Experimental results

compound, source, bond length [Å]
"Rb2Cr2O7 (mean non-bridging Cr-O bond, for Cr-O)", experimental, 1.61
"KCrF3 (distorted perovskite, two short bonds of distorted octahedron, for Cr-F)", experimental, 2
"USi2 (I41/amd, α, body-centered tetragonal, for U-Si)", experimental, 3.03
"BaO2 (within peroxide ion, for O-O)", experimental, 1.49
"Ba5Bi3 (P63/mcm, Mn5Si3 type, for Ba-Bi)", experimental, 3.48
Zn (for Zn-Zn), experimental, 2.7
"PbBr2 (PbCl2 type, for Pb-Br)", experimental, 3.01
"SnSb (NaCl type, for Sn-Sb)", experimental, 3.06
"FeSO4 (Cmcm, powder, α, CrVO4 type, S-O(1), for S-O)", experimental, 1.46
Bi2Te2Se (for Bi-Se), experimental, 3.09
"Tl2(Ba0.85Sr0.15)2Ca2Cu3O9.73 (I4/mmm, powder, Cu2-O2 in-plane, Tl site about 10% deficient, for Cu-O)", experimental, 1.9254
KNCS (for C-S), experimental, 1.69